Experimental results

Measurements on Sc (heat of atomization) yield a cohesive energy of 4 eV per atom.
By experiment, one obtains for C (sublimation energy) a cohesive energy of 7.4 eV per atom.
By experiment, one obtains for PdF2 a cohesive energy of 3.5 eV per atom.
Measurements on Li2O (atomization enthalpy at 298 K, from measured heats, 298 K) yield a cohesive energy of 4 eV per atom.